Experimental results

La0.1Bi0.9MnO3 (film, 2 nm ultrathin film on La2/3Sr1/3MnO3) | measured | magnetic order ferromagnetic
YMnO3 (hexagonal, 6 K) | measured | magnetic order antiferromagnetic
Ce2.745S4 | measured | magnetic order ferromagnetic
Sr2ScReO6 (P21/c, double perovskite) | measured | magnetic order antiferromagnetic